{"formula": "GaSb (77 K)", "source": "experimental", "band gap [eV]": 0.8}
{"formula": "Mg0.86Zn0.14O (film, cubic)", "source": "experimental", "band gap [eV]": 6.0}